Values from experiment

- ThSi (orthorhombic, 298 K): standard entropy (measured) 58.2 J/(mol K)
- GeO2 (298 K): standard entropy (measured) 55 J/(mol K)
- Cu2GeSe3 (298 K): standard entropy (measured) 233.3 J/(mol K)
- Th (Fm-3m, fcc, 298 K): standard entropy (measured) 53.4 J/(mol K)